Reported measurements

Experiments find that TiOBr (orthorhombic) has a unit cell of a = 3.787 Å, b = 3.487 Å, c = 8.529 Å.
Experiments find that SiO2 (α-cristobalite, tetragonal) has a unit cell of a = 4.97 Å, c = 6.92 Å.
Experiments find that YBa2Cu3O7 (orthorhombic distorted perovskite, axes labelled with a > b) has a unit cell of a = 3.884 Å, b = 3.822 Å.
Experiments find that MnS (Fm-3m, α, NaCl type) has a unit cell of a = 5.226 Å.
Experiment gives LaB2C2 (P-42c) a unit cell of a = 3.822 Å, c = 7.924 Å.
Experiments find that ErFe4B (P6/mmm, CeCo4B type, 298 K) has a unit cell of c = 6.985 Å.
Experiments find that Ag2Se (Pn-3m, high-temperature naumannite) has a unit cell of a = 4.98 Å.
Experiments find that LiNbO3 (rhombohedral, regression of lattice parameter data, value at 0 C, 273 K) has a unit cell of a = 5.147 Å, c = 13.86 Å.
Experiment gives Pb5(PO4)3Cl (P63/m, pyromorphite) a unit cell of a = 9.99 Å, c = 7.33 Å.
Experiment gives EuBa2Cu3O7 (orthorhombic 123) a unit cell of b = 3.882 Å.
Experiments find that CoF2 (P42/mnm, rutile) has a unit cell of a = 4.7 Å, c = 3.19 Å.
Experiment gives Ag0.9Pt0.1 (Fm-3m, fcc (A1)) a unit cell of a = 4.058 Å.